Experimental results

formula, source, unit cell
SrCO3 (orthorhombic), experimental, "a = 5.13 Å, b = 8.417 Å"
"NbSn2 (CuMg2 type, orthorhombic)", experimental, a = 5.655 Å
InPbSb3Te4 (orthorhombic), experimental, "a = 7.764 Å, b = 6.414 Å, c = 3.601 Å"
"MoC (P-6m2, γ (Bh))", experimental, "a = 2.9 Å, c = 2.81 Å"
"Mg2Si (Fm-3m, β, precipitate in Al alloy)", experimental, a = 6.354 Å
"YB4 (P4/mbm, UB4 type, 298 K)", experimental, a = 7.111 Å
"Ba3ZnNb2O9 (ceramic, perovskite, simple perovskite subcell)", experimental, a = 4.093 Å
"CoSb (P63/mmc, NiAs type, composition may deviate from nominal)", experimental, c = 5.19 Å
Li9Al4, experimental, "a = 19.155 Å, b = 4.499 Å, c = 5.429 Å"
"NaSeH (Fm-3m, rock-salt)", experimental, a = 6.3 Å
NdInO3 (orthorhombic), experimental, "a = 5.627 Å, b = 5.891 Å, c = 8.121 Å"
GaN, experimental, a = 3.2 Å
"Ba0.5Ca0.4Sr0.1TiO3 (ceramic, cubic, 298 K)", experimental, a = 3.933 Å
"NaCa2Al2(AsO4)2F4(OH)2(H2O) (esperanzaite, monoclinic)", experimental, "a = 9.687 Å, b = 10.738 Å, c = 5.552 Å"
"Na0.28WO3 (tetragonal, 298 K)", experimental, "a = 12.094 Å, c = 3.748 Å"
"Rh2As (Fm-3m, α, anti-CaF2 type (C1))", experimental, a = 5.674 Å
Ta2O5 (proposed superlattice cell), experimental, a = 6.2 Å
"CdI2 (P-3m1, CdI2 type)", experimental, a = 4.244 Å
"La0.95Ca0.05MnO3 (orthorhombic perovskite, Pnma, 4.2 K)", experimental, "a = 5.673 Å, b = 7.676 Å, c = 5.528 Å"
"YS (Fm-3m, NaCl type, 298 K)", experimental, a = 5.493 Å
"Ga13Na7 (orthorhombic, oP240, prepared with excess Na)", experimental, "a = 15.625 Å, b = 14.979 Å, c = 21.678 Å"
Fe3(AsO4)2(H2O)8 (symplesite), experimental, "a = 7.86 Å, b = 9.35 Å, c = 4.75 Å"
Ta2N (hexagonal), experimental, c = 4.93 Å
"Ba8Al12Si34 (Pm-3n, type I clathrate)", experimental, a = 10.565 Å